Measured properties

When Mn(OH)2 (amorphous, precipitate, 298 K) is measured, the formation enthalpy is -695 kJ/mol.
When Li2C2 (298 K) is measured, the formation enthalpy is -68 kJ/mol.